[lab-measured] Sb (listed as specific gravity): density = 6.684 g/cm³
[lab-measured] Au2Se3 (amorphous): density = 4.65 g/cm³
[lab-measured] BN (cubic, theoretical density): density = 3.48 g/cm³
[lab-measured] Bi0.85Dy0.15FeO3 (ceramic, rhombohedral perovskite, X-ray density, nominal composition): density = 8.25 g/cm³
[lab-measured] Li2CdSnSe4 (orthorhombic, calculated from X-ray cell): density = 4.511 g/cm³
[lab-measured] Si (rounded value, 298 K): density = 2.3 g/cm³
[lab-measured] AgHgSI (high-temperature modification, orthorhombic, directly measured density): density = 6.67 g/cm³
[lab-measured] Na8(AlSiO4)6Cl2 (sodalite, typical natural gem material): density = 2.25 g/cm³
[lab-measured] TiC: density = 4.902 g/cm³
[lab-measured] SrTiO3 (Pm-3m, cubic perovskite): density = 5.14 g/cm³
[lab-measured] KCr(SO4)2(H2O)12 (cubic alum): density = 1.83 g/cm³
[lab-measured] PuB2: density = 12.674 g/cm³